composition	volume thermal expansion coefficient (measured) [10⁻⁶/K]
MnCO3 (rhodochrosite, 298 K)	24.4